Values from experiment

compound & method & band gap [eV] \\
\hline
AlSb (indirect) & experiment & 1.58 \\